Experiment gives Zn3P2 (average over long-wavelength region, measurements span 0.5 to 2.5 um) a refractive index of 3.3.
Experiment gives Si (at 450 nm) a refractive index of 4.6.
Experiment gives Cs2Fe(SO4)2(H2O)6 (at 589 nm, monoclinic, least principal value) a refractive index of 1.5.
Experiment gives MgF2 (at 150 nm, along c) a refractive index of 1.5.
Experiment gives Al(OH)Si2O5(H2O)2 (at 589 nm, least principal value) a refractive index of 1.5.
Experiment gives Si3N4 (at 589 nm, α, greatest principal value) a refractive index of 2.1.
Experiment gives LiNbO3 (at 632.8 nm, in the basal plane, 298 K) a refractive index of 2.3.
Experiment gives NaNO2 (typical value, least principal value) a refractive index of 1.3.
Experiments find that LiNbO3 (at 532 nm, in the basal plane, 297.65 K) has a refractive index of 2.3.
Experiment gives Na2Co(SCN)4(H2O)8 (P42/n, at 589 nm, julienite, in the basal plane) a refractive index of 1.6.
Experiments find that HfO2 (at 480 nm) has a refractive index of 2.1.
Experiment gives MgFe2(PO4)2(OH)2(H2O)8 (P-1, at 589 nm, ushkovite, least principal value) a refractive index of 1.6.
Experiment gives FeO(OH) (at 589 nm, γ, lepidocrocite, single value) a refractive index of 2.2.
Experiments find that K2Pd(CN)4(H2O)1 (greatest principal value) has a refractive index of 1.6.
Experiments find that Ba10(PO4)6(CO3) (at 589 nm, along c) has a refractive index of 1.7.
Experiments find that LiAlSiO4 (at 589 nm, hexagonal, along c) has a refractive index of 1.5.
Experiments find that H2O (at 589 nm, ice) has a refractive index of 1.3.
Experiments find that GaSe (at 694 nm, along c, 293 K) has a refractive index of 2.7.
Experiments find that Mg2P2O7 (at 589 nm, monoclinic, anisotropic crystal) has a refractive index of 1.6.
Experiments find that MgO (at 360 nm) has a refractive index of 1.8.
Experiment gives Zn3(PO4)2(H2O)4 (at 589 nm, hopeite, least principal value) a refractive index of 1.6.
Experiments find that AgF (at 589 nm) has a refractive index of 1.8.
Experiments find that LiNO3(H2O)3 (at 589 nm, greatest principal value) has a refractive index of 1.5.
Experiments find that FeCO3 (at 589 nm, trigonal, in the basal plane, 298 K) has a refractive index of 1.9.
Experiments find that NaCa2Mg5Si7BO22F2 (at 589 nm, middle principal value) has a refractive index of 1.6.
Experiments find that KAlSiO4 (at 589 nm, α, crystalline phase formed by heating muscovite at 1100 C, greatest principal value) has a refractive index of 1.5.
Experiments find that CaMnSiO4 (at 589 nm, middle principal value) has a refractive index of 1.7.
Experiment gives ZnS (at 630 nm, β) a refractive index of 2.4.
Experiment gives K3Li2Nb5O15 (tungsten bronze type, ordinary index n0, in the basal plane) a refractive index of 2.3.
Experiment gives Al2SiO5 (P-1, at 589 nm, kyanite, least principal value) a refractive index of 1.7.
Experiments find that NH4Fe(SO4)2(H2O)12 (at 656 nm, cubic phase I) has a refractive index of 1.5.
Experiment gives GaAs (F-43m, at 900 nm, zincblende) a refractive index of 3.6.